Laboratory data

- SiC (298 K): density (measured) 3.2 g/cm³
- K2Mn2(SO4)3 (manganolangbeinite): density (measured) 3 g/cm³